formula, source, Young's modulus [GPa]
"SiC (ceramic, pressureless-sintered, commercial)", measured, 405
"Be (polycrystal, commercially pure grade, up to 1.5% BeO)", measured, 303
HfC (298 K), measured, 421
MgSO4(H2O)7, measured, 23.6
Ti (commercial metal), measured, 110
"Ag (quasi-isotropic, 298 K)", measured, 78.89
Be2C, measured, 317
"ZrBe13 (polycrystal, 94.4% dense, contains BeO, 1533 K)", measured, 275.57
"Al (polycrystal, commercially pure, fine-grained, 298 K)", measured, 70.3
Ni (along [100]), measured, 137
"Ti (P63/mmc, polycrystal, α, commercially pure, grade 1)", measured, 102.7
"ZrO2 (ceramic, tetragonal)", measured, 207
"C (graphite, filament, along its length)", measured, 750
"Al (bulk material, 298 K)", measured, 69
"Al2O3 (polycrystal, trigonal, isotropic average from single-crystal data, 293 K)", measured, 402
Ti, measured, 113
"Ti (P63/mmc, hcp)", measured, 115.64
ZnO (along a), measured, 163
"Ti0.5Zr0.3Ta0.2 (polycrystal, β, solution-treated at 1173 K, 298 K)", measured, 85.8
"SiC (approximate, 293 K)", measured, 470
"SiO2 (alpha-quartz, along c)", measured, 105
AgCl0.5Br0.5, measured, 20
"Al (polycrystal, 422 K)", measured, 70.3
"Pd (99.85% Pd, in tension)", measured, 112